Experimental results

BaIrO3 (3C, calorimetric) by measurement -> Debye temperature 335 K